Values from experiment

| formula | saturation magnetisation [T], measured |
|---|---|
| Mn1.6Fe1.4O4 (195 K) | 0.358 |